## Fe2O3 (ceramic, α, Zr- or Nb-doped, exhaustion region, drift, 1200 K)
Measured results
electron mobility: 0.1 cm²/(V s)

## GaAs (n-type, Si-contaminated, not high purity, 300 K)
Measured results
electron mobility: 4650 cm²/(V s)

## Te (hexagonal, 300 K)
Measured results
electron mobility: 1000 cm²/(V s)

## Cd0.18Hg0.82Te (film, 1e+17 carriers per cm³, n-type, grown by MBE, 300 K)
Measured results
electron mobility: 6500 cm²/(V s)

## InSb (purest available material, drift, 300 K)
Measured results
electron mobility: 77000 cm²/(V s)

## GaAs (film, 1.4e+16 carriers per cm³, n-type, Ge-doped, strongly compensated, MBE at 595 C, Hall, 300 K)
Measured results
electron mobility: 2930 cm²/(V s)

## In0.53Ga0.47As (film, 2.7e+16 carriers per cm³, not intentionally doped, n-type, LPE on semi-insulating InP, Hall, 77 K)
Measured results
electron mobility: 16200 cm²/(V s)

## In2O3 (film, F-doped, annealed at 450 C)
Measured results
electron mobility: 13 cm²/(V s)

## SiC (P63mc, 4H)
Measured results
electron mobility: 720 cm²/(V s)

## GaAs (approximate value, 298 K)
Measured results
electron mobility: 9000 cm²/(V s)

## GaTe (298 K)
Measured results
electron mobility: 14 cm²/(V s)

## PbTe (298 K)
Measured results
electron mobility: 1600 cm²/(V s)